Ag2MnSnTe4 (cubic) by measurement -> unit cell a = 6.005 Å
Sr2(BN2)Br (trigonal) by measurement -> unit cell a = 4.117 Å, c = 26.461 Å
Ba8Si46 (Pm-3n, type-I clathrate, 298 K) by measurement -> unit cell a = 10.318 Å
Al2O3 (κ, hexagonal, larger of two reported cells) by measurement -> unit cell c = 17.86 Å
CdTa2O6 (columbite) by measurement -> unit cell a = 14.82 Å, b = 5.84 Å, c = 5.12 Å
La(OH)2Cl (1s monoclinic) by measurement -> unit cell c = 6.934 Å
PbCuVO4OH (β-mottramite) by measurement -> unit cell a = 7.56 Å, b = 9.56 Å, c = 5.87 Å
Na2B4O7(H2O)5 (R-3, trigonal) by measurement -> unit cell a = 11.12 Å, c = 21.2 Å
MoN (Fm-3m, film, B1 (NaCl type), epitaxial, stoichiometric, reactive dc sputtered) by measurement -> unit cell a = 4.213 Å
CaZn2(PO4)2(H2O)2 (parascholzite) by measurement -> unit cell a = 17.864 Å, b = 7.422 Å, c = 6.67 Å
BaBe0.75Si1.25 (P6/mmm, AlB2 type) by measurement -> unit cell a = 4.05 Å, c = 5.05 Å
Li3TaO4 (β (low-temperature)) by measurement -> unit cell c = 9.338 Å
MgCO3 (R-3c, magnesite) by measurement -> unit cell c = 14.95 Å
Eu1.84Ce0.16CuO4 (I4/mmm, powder, T' tetragonal, Ar-annealed, oxygen content nominal) by measurement -> unit cell a = 3.903 Å, c = 11.805 Å
SrRuO3 (GdFeO3-type orthorhombic perovskite, 300 K) by measurement -> unit cell a = 5.567 Å, b = 5.53 Å, c = 7.845 Å
SmPO4 (monoclinic) by measurement -> unit cell a = 6.669 Å, b = 6.868 Å, c = 6.351 Å
LiF (cubic, 298 K) by measurement -> unit cell a = 4.026 Å
Cs2ZnSn3S8 (β, cubic) by measurement -> unit cell a = 13.532 Å
RbAl(NH2)4 (P4/n) by measurement -> unit cell a = 7.406 Å, c = 5.386 Å
Cu0.6Zn0.4Fe2O4 (Fd-3m, spinel, bulk value) by measurement -> unit cell a = 8.41 Å
Nd0.6Sr0.4Co0.8Mn0.2O3 (powder, orthorhombic GdFeO3-type perovskite, oxygen content 3-delta) by measurement -> unit cell a = 5.368 Å, b = 5.416 Å, c = 7.592 Å
CuPb4(SO4)O2(OH)4(H2O) (elyite) by measurement -> unit cell a = 14.233 Å
MgAl2(PO4)2(OH)2 (lazulite) by measurement -> unit cell a = 7.146 Å
SmCrO3 (orthorhombic) by measurement -> unit cell a = 5.364 Å
Na3CoZr(PO4)3 (R-3, powder, Nasicon type, 298 K) by measurement -> unit cell a = 8.931 Å, c = 22.31 Å
Mo2C (P63/mmc, hexagonal, cell with doubled a axis) by measurement -> unit cell a = 6.004 Å, c = 4.724 Å
ZnIn2S4 (polytype VIb) by measurement -> unit cell a = 3.85 Å, c = 74.04 Å
SnS (GeS type, Pnma setting) by measurement -> unit cell a = 11.2 Å, b = 3.99 Å, c = 4.34 Å
Ti3Te4 (Cr3S4 type, body-centred I2/m cell) by measurement -> unit cell a = 6.82 Å, b = 3.85 Å, c = 12.66 Å
Cu1.4Fe1.6O3.6F0.4 (Fd-3m, spinel) by measurement -> unit cell a = 8.419 Å
Te (P3121, α (trigonal), average of four determinations, 298 K) by measurement -> unit cell a = 4.456 Å, c = 5.927 Å
TbMn2O5 (18 K) by measurement -> unit cell a = 7.34 Å, b = 8.52 Å, c = 5.69 Å